## Re3B
Experimental results
superconducting temperature: 4.7 K

## ZrRuSi (P-62m, Fe2P type)
Experimental results
superconducting temperature: 12.2 K

## NbPt (P42/mnm, CrFe type (tetragonal))
Experimental results
superconducting temperature: 2.4 K

## Tl2Ba2Ca2Cu3O10 (I4/mmm, polycrystal, 2223)
Experimental results
superconducting temperature: 116 K

## Ba0.6K0.4BiO3 (approximate, printed as almost 30 K)
Experimental results
superconducting temperature: 30 K

## TaN (Fm-3m, B1 (NaCl))
Experimental results
superconducting temperature: 14.3 K

## La1.3Sr0.7Ca0.5Y0.5Cu2O6 (I4/mmm, ceramic, 326 structure, tetragonal, onset, nominal composition, O2-HIP annealed)
Experimental results
superconducting temperature: 39 K

## OsW2 (P42/mnm, D8_b (sigma, FeCr type))
Experimental results
superconducting temperature: 3.81 K

## AuSb2
Experimental results
superconducting temperature: 0.58 K

## Mo0.298Re0.288Ru0.361Pd0.010Pt0.043 (hcp)
Experimental results
superconducting temperature: 8.17 K

## La1.90Sr0.10CuO4
Experimental results
superconducting temperature: 30 K

## Hg0.8Pb0.2Ba2Ca2Cu3O8 (film, zero resistance, oxygen content nominal (delta unspecified))
Experimental results
superconducting temperature: 125 K

## YBa2Cu3O7 (oxygen content 7-x, x below about 0.1)
Experimental results
superconducting temperature: 93 K

## La1.85Sr0.15CuO4
Experimental results
superconducting temperature: 34 K

## KC6 (intercalated under pressure)
Experimental results
superconducting temperature: 1.5 K

## AuV3
Experimental results
superconducting temperature: 2.55 K